{"formula": "Ta (cubic, 298 K)", "source": "measured", "elastic constant C11 [GPa]": 262}
{"formula": "CsI (cubic, 298 K)", "source": "measured", "elastic constant C11 [GPa]": 24.46}
{"formula": "CaF2 (4 K)", "source": "measured", "elastic constant C11 [GPa]": 174}
{"formula": "Cs2SO4 (orthorhombic, 293 K)", "source": "measured", "elastic constant C11 [GPa]": 44.9}
{"formula": "HIO3 (α)", "source": "measured", "elastic constant C11 [GPa]": 57}
{"formula": "Cd (hexagonal, 298 K)", "source": "measured", "elastic constant C11 [GPa]": 116}
{"formula": "Mo (Im-3m, bcc, adiabatic, 298 K)", "source": "measured", "elastic constant C11 [GPa]": 440.8}
{"formula": "GaP (F-43m, zincblende, n-type, 1-8e16 cm-3, 300 K)", "source": "measured", "elastic constant C11 [GPa]": 141.2}
{"formula": "NaCl (cubic)", "source": "measured", "elastic constant C11 [GPa]": 49.6}
{"formula": "TiC (298 K)", "source": "measured", "elastic constant C11 [GPa]": 524.5}
{"formula": "CdSe (hexagonal, 298 K)", "source": "measured", "elastic constant C11 [GPa]": 70.46}
{"formula": "H2O (hexagonal ice)", "source": "measured", "elastic constant C11 [GPa]": 13.8}
{"formula": "SiO2 (α-quartz)", "source": "measured", "elastic constant C11 [GPa]": 90}
{"formula": "InSb (298 K)", "source": "measured", "elastic constant C11 [GPa]": 64.7}
{"formula": "Ag0.961Al0.039 (294 K)", "source": "measured", "elastic constant C11 [GPa]": 124.05}
{"formula": "SrO (300 K)", "source": "measured", "elastic constant C11 [GPa]": 160.1}
{"formula": "ZnSe", "source": "measured", "elastic constant C11 [GPa]": 80.96}
{"formula": "NH4Al(SO4)2(H2O)12", "source": "measured", "elastic constant C11 [GPa]": 25}
{"formula": "Ge (Fd-3m, diamond, 298 K)", "source": "measured", "elastic constant C11 [GPa]": 128.53}
{"formula": "Ge (Fd-3m, diamond structure)", "source": "measured", "elastic constant C11 [GPa]": 129.8}
{"formula": "CaO (lime, 298 K)", "source": "measured", "elastic constant C11 [GPa]": 224}
{"formula": "TiO2 (P42/mnm, rutile, 573 K)", "source": "measured", "elastic constant C11 [GPa]": 257.1}
{"formula": "Cu (80 K)", "source": "measured", "elastic constant C11 [GPa]": 175.4}
{"formula": "KI (Fm-3m, rock salt)", "source": "measured", "elastic constant C11 [GPa]": 26.68}